When Ca2Fe3O2(AsO4)3(H2O)2 (kolfanite) is measured, the monoclinic angle β is 96 °.
Researchers measured Al2(PO4)(VO4)(H2O)8 (schoderite) and found that its monoclinic angle β is 79 °.
When Ba3(P3O9)2(H2O)4 (monoclinic) is measured, the monoclinic angle β is 95.38 °.
Researchers measured Na2Al2Si3O10 (metanatrolite, monoclinic, dehydrated natrolite) and found that its monoclinic angle β is 90 °.